Measured properties

By experiment, one obtains for ZnSe (film, (001) face, MBE-grown ZnSe on GaAs, Se-rich interface condition, with GaAs) a size of the valence band offset of 0.58 eV.
Measurements on AlAs ((001) face, AlAs grown on GaAs, no interlayer, with GaAs, GaAs's edge is higher, 298 K) yield a size of the valence band offset of 0.42 eV.
By experiment, one obtains for ZnSe (with GaAs) a size of the valence band offset of 1.1 eV.
By experiment, one obtains for PbTe ((110) face, amorphous Ge overlayer, staggered gaps, with Ge) a size of the valence band offset of 0.35 eV.
By experiment, one obtains for InP (with Ga0.47In0.53As, Ga0.47In0.53As's edge is higher, 300 K) a size of the valence band offset of 0.4 eV.
Measurements on GaN (listed as GaN/InN, c-sapphire substrate, with InN) yield a size of the valence band offset of 0.59 eV.
Measurements on ZnO (film, wurtzite, on 6H-SiC, type-II, with SiC) yield a size of the valence band offset of 1.38 eV.
By experiment, one obtains for CdTe (with Te) a size of the valence band offset of 0.27 eV.
By experiment, one obtains for InAs (with Si, Si's edge is higher) a size of the valence band offset of 0.15 eV.
Measurements on Ga0.47In0.53As (with Al0.48In0.52As) yield a size of the valence band offset of 0.2 eV.
By experiment, one obtains for InN (film, InN grown on GaN, strained overlayer, with GaN, InN's edge is higher) a size of the valence band offset of 0.93 eV.
By experiment, one obtains for InP (approximate, type-II alignment, with GaAs0.5Sb0.5, GaAs0.5Sb0.5's edge is higher) a size of the valence band offset of 0.62 eV.
By experiment, one obtains for GaSb (with Ge, Ge's edge is higher) a size of the valence band offset of 0.2 eV.
By experiment, one obtains for (Al0.5Ga0.5)2O3 (β, ALD Al2O3, type I, with Al2O3, (Al0.5Ga0.5)2O3's edge is higher) a size of the valence band offset of 0.33 eV.
Measurements on InSb ((110) face, amorphous Ge on InSb(110), with Ge) yield a size of the valence band offset of 0 eV.
By experiment, one obtains for Gd2O3 (film, MBE film, with GaAs, GaAs's edge is higher) a size of the valence band offset of 2.9 eV.
Measurements on HfO2 (film, plasma-enhanced ALD film, with GaN, GaN's edge is higher) yield a size of the valence band offset of 1.4 eV.
Measurements on CdS (amorphous Si on cleaved CdS, staggered gaps, with Si) yield a size of the valence band offset of 1.55 eV.
By experiment, one obtains for AlAs (with GaAs, GaAs's edge is higher) a size of the valence band offset of 0.5 eV.
Measurements on GaAs ((-1-1-1) face, GaAs 2x2 starting surface, with Ge) yield a size of the valence band offset of 0.48 eV.
Measurements on Ga0.47In0.53As (with Al0.48In0.52As) yield a size of the valence band offset of 0.21 eV.
By experiment, one obtains for GaAs ((110) face, amorphous Si on GaAs(110), with Si) a size of the valence band offset of 0.05 eV.
By experiment, one obtains for Ge ((110) face, Ge grown on ion-bombarded annealed GaAs at 425 C, with GaAs) a size of the valence band offset of 0.53 eV.
Measurements on ZnO0.3S0.7 (film, with CuIn0.7Ga0.3Se2, CuIn0.7Ga0.3Se2's edge is higher) yield a size of the valence band offset of 1.7 eV.
Measurements on InN (wurtzite, nonpolar, nanorod heterostructure, with AlN, InN's edge is higher) yield a size of the valence band offset of 1.4 eV.
Measurements on Si (with SiO2, Si's edge is higher, 298 K) yield a size of the valence band offset of 4.6 eV.
Measurements on Ge ((110) face, Ge grown on ZnSe at 23 C, annealed at 300 C, with ZnSe) yield a size of the valence band offset of 1.52 eV.
By experiment, one obtains for Al2O3 (film, ALD oxide, InGaAs strained on GaAs, with In0.15Ga0.85As, In0.15Ga0.85As's edge is higher) a size of the valence band offset of 3.78 eV.
Measurements on Al2O3 (film, Al2O3 by plasma-enhanced ALD, with Ga2O3, Ga2O3's edge is higher) yield a size of the valence band offset of 0.7 eV.
Measurements on Ge (film, (100) face, Ge on GaAs (100)As, 14 A Ge, with GaAs, Ge's edge is higher) yield a size of the valence band offset of 0.6 eV.
Measurements on ZnSe (with Ge, Ge's edge is higher) yield a size of the valence band offset of 1.4 eV.
Measurements on Al2O3 (amorphous, film, ALD Al2O3 on GaN, with GaN, GaN's edge is higher) yield a size of the valence band offset of 1.3 eV.